Values from experiment

[experimental] SrBi2Nb1.9V0.1O9 (ceramic, hot-forged, grain-oriented): piezoelectric coefficient d24 = 10 pC/N
[experimental] NaNO2: piezoelectric coefficient d24 = -20.2 pC/N
[experimental] Li2SO4(H2O) (monoclinic, unique axis taken as z, 293 K): piezoelectric coefficient d24 = -2.54 pC/N
[experimental] KB5O8(H2O)4: piezoelectric coefficient d24 = 9.5 pC/N
[experimental] LiGaO2 (orthorhombic, point group mm2): piezoelectric coefficient d24 = -6 pC/N